Measured properties

| formula | Grüneisen parameter, measured |
|---|---|
| Al2O3 (R-3c, α-Al2O3, 300 K) | 1.254 |
| C (diamond, high-temperature value) | 0.9 |